| composition | Néel temperature [K], experimental |
|---|---|
| UPd2Ge2 (longitudinal spin wave order) | 140 |
| TlCrTe2 (powder) | 140 |
| CrSBr (exfoliated bilayer) | 140.3 |
| YCrO3 (powder) | 139 |
| YVO3 | 110 |
| NaNiF3 | 149 |
| Mn3Zn0.93N (polycrystal, antiperovskite) | 185 |
| MnO (rock-salt) | 122 |